Laboratory data

Sm6CoGe2S14 (hexagonal) by measurement -> unit cell c = 5.739 Å
AlSb (F-43m, zinc blende) by measurement -> unit cell a = 6.135 Å
MgS (face-centred cubic) by measurement -> unit cell a = 5.191 Å
KCa4F(Si4O10)2(H2O)8 (apophyllite) by measurement -> unit cell a = 9 Å, c = 15.84 Å
Mn(UO2)2(PO4)2(H2O)8 (lehnerite) by measurement -> unit cell a = 7.04 Å, b = 17.16 Å, c = 6.95 Å
GdB6 (Pm-3m, CaB6 type) by measurement -> unit cell a = 4.109 Å
K6Al4Si8O25(H2O) (lithosite) by measurement -> unit cell a = 15.197 Å, b = 10.233 Å, c = 8.435 Å
NiO (Fm-3m, powder, rock-salt, in two-phase Ni/Al oxide calcined at 1173 K) by measurement -> unit cell a = 4.177 Å
SmAlO3 (R-3c, high-temperature, LaAlO3 type, high-temperature phase, hexagonal axes) by measurement -> unit cell a = 5.341 Å, c = 12.99 Å
Al2Si2O5(OH)4 (kaolinite, 298 K) by measurement -> unit cell a = 5.155 Å, b = 8.959 Å, c = 7.407 Å
Be2Cu (Fd-3m, Cu2Mg type (C15)) by measurement -> unit cell a = 5.95 Å
CaAl2Si2O8 (anorthite, natural crystal, 97.6 wt% anorthite, 298 K) by measurement -> unit cell a = 8.178 Å, b = 12.871 Å, c = 14.157 Å